Values from experiment

## Si (for As)
Measured results
activation energy of diffusion: 3.971 eV

## PbTe (1e+17 carriers per cm³, p-type, for Sn)
Measured results
activation energy of diffusion: 1.56 eV

## GaAs (rapid thermal processing, As overpressure, for Sn, 1123 to 1273 K)
Measured results
activation energy of diffusion: 3.2 eV

## Ge (for Ga)
Measured results
activation energy of diffusion: 3.35 eV

## Fe (α, for N)
Measured results
activation energy of diffusion: 0.79805 eV

## InSb (for Co, 713 to 783 K)
Measured results
activation energy of diffusion: 0.25 eV

## GaAs (Zn concentration 1e19 cm-3, for Zn, 873 to 1273 K)
Measured results
activation energy of diffusion: 0.92 eV

## SiO2 (amorphous, film, combined fit to two data sets, for Ga, 1073 to 1523 K)
Measured results
activation energy of diffusion: 1.77 eV

## LiC6 (stage-1 graphite intercalation compound, ordered phase, for Li)
Measured results
activation energy of diffusion: 1 eV

## ZnS (below 1213 K, for Zn)
Measured results
activation energy of diffusion: 1.52 eV

## Si (for O, along [111], 1573 K)
Measured results
activation energy of diffusion: 2.44 eV

## SiO2 (amorphous, for OH)
Measured results
activation energy of diffusion: 0.68 eV

## InAs (F-43m, zincblende, for Hg)
Measured results
activation energy of diffusion: 1.32 eV

## Ti (Im-3m, β, for N, 1173 to 1773 K)
Measured results
activation energy of diffusion: 1.4657 eV

## ZnS (for Mn)
Measured results
activation energy of diffusion: 1.04 eV

## SiO2 (amorphous, film, ion implanted, N2 ambient, for As)
Measured results
activation energy of diffusion: 4.7 eV